formula	unit cell (experimental)
LiGa (Fd-3m, NaTl type)	a = 6.21 Å